Ce₃Cl(SiS₄)₂ is known to have a band gap of around 2.77 eV.

Ba₄Ge₃S₉Cl₂ possesses a band gap of around 2.91 eV.

Going from iron thiosilicate to CdSnSCl₂, the band gap rises from 1.54 eV to 2.87 eV.